In the laboratory, Cs4CuSb2Cl12 (layered (111)-oriented vacancy-ordered quadruple perovskite, direct) shows a band gap of 1.0 eV.
According to lab measurements, Hg0.67Cd0.33Te (direct, from turning point where absorption edge ends, optical absorption, 8 K) has a band gap of 0.3 eV.